composition, source, density [g/cm³]
"Al2(NH4)(PO4)2(OH)(H2O)2 (monoclinic, calculated from X-ray cell)", experimental, 2.45
Mg60Cu25Gd15 (amorphous), experimental, 4.22
"As (α, blue, hexagonal, 293 K)", experimental, 5.73
"Fe3O4 (Fd-3m, magnetite (inverse spinel))", experimental, 5.18
"RbBa2SnS4Cl (monoclinic, from X-ray cell)", experimental, 3.943
"SiC (R3m, 15R, 298 K)", experimental, 3.24
"HgCl2 (orthorhombic, 298 K)", experimental, 5.44
Ba(UO2)3(OH)4(SeO3)2(H2O)3 (guilleminite), experimental, 4.88
"BaSn1.01Pb1.99 (P63/mmc, BaSn2.6Bi0.4 type, X-ray density)", experimental, 8.59
"Na2WTe4O12 (C2/c, X-ray density)", experimental, 5.66
"CaSO4 (anhydrite, specific gravity)", experimental, 3
"BaYb2S4 (Pnma, CaFe2O4 type)", experimental, 5.94
UTi2O6(OH) (orthobrannerite), experimental, 5.46
B (whiskers), experimental, 2.3
Li, experimental, 0.545
Fe3Al2Si3O12 (almandine (garnet)), experimental, 4.312
NaCl (halite), experimental, 2.166
"SrMg0.5Te0.5O3 (perovskite, from unit-cell volume)", experimental, 5.613
"Be2C (ceramic, true specific gravity)", experimental, 2.44
"Fe2(SO4)3(H2O)9 (coquimbite, given as specific gravity)", experimental, 2.1
RbO2, experimental, 3.06
(NH4)2PoBr6 (face-centered cubic), experimental, 3.78
Tc2O7, experimental, 3.5
BF3NH3 (orthorhombic), experimental, 1.864
B (amorphous), experimental, 2.32
"Pr (hexagonal ABAC, 298 K)", experimental, 6.78
Rb2SiF6 (Fm-3m), experimental, 3.332
"Fe2(SO4)3 (orthorhombic, 291 K)", experimental, 3.097
"ZnCO3 (R-3c, smithsonite, approximate value, gem material)", experimental, 4.35
Bi4Ti3O12, experimental, 7.8
"Ga (solid at the melting point, 302.9 K)", experimental, 5.9037
"MgAl2O4 (Fd-3m, spinel)", experimental, 3.61